Cu (film, at 619.9 nm) by measurement -> extinction coefficient 3.24
Au (at 550 nm) by measurement -> extinction coefficient 2.1
FeSi2 (film, at 590.4 nm, β, orthorhombic, epitaxial on Si) by measurement -> extinction coefficient 2.775
Fe (yellow light) by measurement -> extinction coefficient 3.4
HfSi2 (film, at 399.9 nm, polycrystalline film) by measurement -> extinction coefficient 2.481
Au (at 600 nm) by measurement -> extinction coefficient 2.97
Fe (at 800 nm) by measurement -> extinction coefficient 3.7
Ag (film, at 2000 nm) by measurement -> extinction coefficient 14.4
InP (at 310 nm, 740 K) by measurement -> extinction coefficient 1.8498
PbTe (at 1060 nm, 298 K) by measurement -> extinction coefficient 2.6
Hf (at 4762 nm) by measurement -> extinction coefficient 10.4
NiSi2 (film, at 12398 nm, polycrystalline film) by measurement -> extinction coefficient 23.936
ZnSe (film, at 500 nm) by measurement -> extinction coefficient 0.0034
Si (amorphous, at 193 nm, 298 K) by measurement -> extinction coefficient 2.1
Cr5Si3 (film, at 210.1 nm, polycrystalline film) by measurement -> extinction coefficient 0.928
Sb (film, at 6000 nm, evaporated) by measurement -> extinction coefficient 4
Cu (at 589.29 nm) by measurement -> extinction coefficient 2.8013
GaSb (at 206.6 nm, 300 K) by measurement -> extinction coefficient 2.416
Ni (film, at 630 nm, electrolytically deposited) by measurement -> extinction coefficient 3.4
TiN0.6C0.4 (at 600 nm) by measurement -> extinction coefficient 2.1
Si (at 530 nm, 300 K) by measurement -> extinction coefficient 0.038
Cd (at 633 nm, along c) by measurement -> extinction coefficient 3.47
GeO2 (amorphous, at 9174 nm, vitreous) by measurement -> extinction coefficient 0.14
As2Se3 (at 592 nm, along c) by measurement -> extinction coefficient 0.26